[lab-measured] EuS (300 to 800 K): linear thermal expansion coefficient = 14.6 10⁻⁶/K
[lab-measured] Fe2O3 (R-3c, hematite (α), corundum type, along a, 296 to 673 K): linear thermal expansion coefficient = 7.9 10⁻⁶/K
[lab-measured] Gd (averaged over directions, 100 K): linear thermal expansion coefficient = 5 10⁻⁶/K
[lab-measured] AgGaTe2: linear thermal expansion coefficient = 4.2 10⁻⁶/K